| compound | resistivity [μΩ cm], experimental |
|---|---|
| Au2Al | 13.1 |
| Au0.985Ge0.015 (disordered solid solution) | 9.63 |
| Ni (800 K) | 35.5 |
| Ti (commercially pure, 293 K) | 54 |
| Rb (273 K) | 11.5 |
| VNb3S6 (layered crystal, 298 K) | 300 |
| Co (293 K) | 6.8 |
| W | 5.62 |